Measurements on NH4HgCl2(SCN) yield a monoclinic angle β of 92.827 °. Measurements on CaMn(SiO3)2 (johannsenite, diopside type) yield a monoclinic angle β of 105 °.